compound, source, Young's modulus [GPa]
"Al2O3 (ceramic, dense, single-phase, 298 K)", measured, 402
"B4C (ceramic, density 2.41 g/cm3)", measured, 448
"Ta (Im-3m, bcc, approximate, commercially pure metal, 1366 K)", measured, 165
Rh (fcc), measured, 359